compound, source, vacancy formation energy [eV]
"In (monovacancy, trapping model analysis)", experimental, 0.55
Ag (approximate value), experimental, 1.2